- CsCl0.7Br0.3 (Pm-3m, CsCl type, 298 K): unit cell (experimental) a = 4.171 Å